Experimental results

## B4C (ceramic, hot pressed, porosity <5%, 296 K)
Lab-measured results
heat capacity: 52.5 J/(mol K)